| Material | Forbidden gap (eV) |
|---|---|
| Nd4InSbS9 | 2.12 |
| Er2Ti2S2O5 | 1.94 |